The band gap in Hg3Te2I2 amounts to about 1.93 eV. Thallium selenide iodide is a semiconductor. Its band gap is about 1.86 eV.